Values from experiment

Measurements on Cu (for O, 1223 to 1313 K) yield a diffusion prefactor D0 of 0.017 cm²/s. By experiment, one obtains for Ag0.9631Pd0.0369 (for Ag, 988 to 1215 K) a diffusion prefactor D0 of 0.19 cm²/s. Measurements on Cu (for H, 723 to 1188 K) yield a diffusion prefactor D0 of 0.011 cm²/s. By experiment, one obtains for Al (for Al) a diffusion prefactor D0 of 2.3 cm²/s.